In the laboratory, CaAl2Si2O8 (powder, cold-pressed powder, 10 kHz, hydrothermal synthesis, ionic mechanism favoured but not proven, 773 to 1173 K) shows an activation energy of ionic conduction of 84 kJ/mol.

In the laboratory, NH4IO3(HIO3)2 (for H) shows an activation energy of ionic conduction of 46 kJ/mol.

According to lab measurements, (CeO2)0.95(CaO)0.05 (for O, 773 to 973 K) has an activation energy of ionic conduction of 80 kJ/mol.

According to lab measurements, Li0.8Sc0.9Ta0.1O2 (ceramic, total conductivity, bulk plus grain boundary, for Li) has an activation energy of ionic conduction of 57 kJ/mol.

In the laboratory, NaF (intrinsic) shows an activation energy of ionic conduction of 216 kJ/mol.

According to lab measurements, KAl11O17 (beta alumina, from sigma*T Arrhenius fit, for K, 203 to 1093 K) has an activation energy of ionic conduction of 28 kJ/mol.